Laboratory data

According to lab measurements, FeSiO3 (ferrosilite, mean of six, M2 site, for Fe-O) has a bond length of 2.223 Å. According to lab measurements, NH4I (Pm-3m, CsCl type, for NH4-I) has a bond length of 3.784 Å. According to lab measurements, RuAs2 (Pnnm, marcasite/loellingite type, two of the six cation-anion bonds, for Ru-As, 298 K) has a bond length of 2.448 Å. According to lab measurements, RuO2 (P42/mnm, rutile, four equal bonds of MX6 octahedron, for Ru-O) has a bond length of 1.984 Å. In the laboratory, PdCl2 (orthorhombic high-temperature modification, for Pd-Cl) shows a bond length of 2.31 Å. In the laboratory, Mn(NSF3)4(AsF6)2 (P21/c, for Mn-F) shows a bond length of 2.193 Å. According to lab measurements, Mg3Al2Si3O12 (Ia-3d, garnet (pyrope), mean over coordination polyhedron, for Si-O) has a bond length of 1.635 Å. According to lab measurements, WTe2 (CdX2 type, for W-Te) has a bond length of 2.76 Å.